[experimental] LiNi0.5Co0.5O2 (α-NaFeO2 type): unit cell = a = 2.845 Å, c = 14.12 Å
[experimental] Cs3YF6 (I4/mmm, tetragonal): unit cell = a = 6.89 Å, c = 9.78 Å
[experimental] Fe3Ge (P63/mmc, hexagonal D0_19 (ε)): unit cell = a = 5.19 Å, c = 4.22 Å
[experimental] Li (Im-3m, bcc, 99.92% Li, 293 K): unit cell = a = 3.51 Å
[experimental] NbZn2 (P63/mmc, MgNi2 type (C36)): unit cell = a = 5.05 Å, c = 16.32 Å
[experimental] PbO (P4/nmm, red PbO): unit cell = c = 4.988 Å
[experimental] CeMn2.58Ni2.42 (P6/mmm, CaCu5 type): unit cell = a = 5.098 Å, c = 4.171 Å
[experimental] PbZr0.6Ti0.4O3 (R3c, powder, rhombohedral, 10 K): unit cell = a = 5.756 Å, c = 14.242 Å
[experimental] PuAl4 (UAl4 type): unit cell = a = 4.387 Å, b = 6.262 Å, c = 13.714 Å
[experimental] KTb(SO4)2(H2O) (monoclinic, P21/b setting, unique axis c, gamma = 120 deg): unit cell = a = 10.18 Å, b = 10.35 Å, c = 8.38 Å
[experimental] ZrC (face-centred cubic): unit cell = a = 4.67 Å
[experimental] Mg1.0667Fe1.9V0.0333O4 (Fd-3m, ceramic, spinel, quenched from 900 C): unit cell = a = 8.38 Å
[experimental] K0.6TaS2 (K content approximate): unit cell = a = 3.332 Å
[experimental] Th4(PO4)4P2O7 (β, approximate, Pcam setting): unit cell = a = 12.9 Å, b = 10.4 Å, c = 7.1 Å
[experimental] KHCO3 (kalicinite): unit cell = a = 15.04 Å, c = 3.69 Å
[experimental] DyB66 (cubic): unit cell = a = 23.45 Å
[experimental] CdS (film, hexagonal, nanocrystalline, about 2 nm crystallites, single broad peak, along c): unit cell = c = 6.652 Å
[experimental] CuZn (Pm-3m, β', B2, phase below 450 °C): unit cell = a = 2.94 Å
[experimental] PbBi4S7 (monoclinic, grown by evaporation method, composition approximate): unit cell = a = 13.247 Å, b = 12.042 Å, c = 4.03 Å
[experimental] KMgCl3(H2O)6 (carnallite): unit cell = a = 16.15 Å, b = 22.51 Å, c = 9.58 Å
[experimental] Cu5U (related to Cu2Mg type (C15)): unit cell = a = 7.03 Å
[experimental] Na3TaF8: unit cell = a = 11.52 Å, b = 5.38 Å, c = 11.21 Å
[experimental] ReAl6 (MnAl6 type): unit cell = a = 7.609 Å, b = 6.612 Å, c = 9.023 Å
[experimental] IrPb (P63/mmc, B8): unit cell = a = 3.99 Å, c = 5.56 Å
[experimental] RuSb2 (loellingite, 298 K): unit cell = c = 3.168 Å
[experimental] Ca5(PO4)3F (P63/m, apatite): unit cell = a = 9.36 Å, c = 6.88 Å
[experimental] BN (hexagonal): unit cell = a = 2.509 Å, c = 6.674 Å
[experimental] Al8Fe4La (I4/mmm, tetragonal): unit cell = c = 5.075 Å
[experimental] CaMn2Be3(SiO4)3 (trimerite): unit cell = a = 8.09 Å, b = 7.61 Å, c = 14.06 Å
[experimental] MgB3O3(OH)5(H2O)5 (inderite, synthetic): unit cell = a = 11.93 Å
[experimental] H2S (cubic, molecular centres on fcc lattice): unit cell = a = 5.78 Å
[experimental] (Ni0.855Co0.145)3(Al0.778Ti0.129Nb0.088Hf0.005) (γ′, coherent precipitate in nickel superalloy, before long-term aging): unit cell = a = 3.594 Å